Experimental results

composition & method & exciton binding energy [meV] \\
\hline
KI (Frenkel exciton) & experiment & 400 \\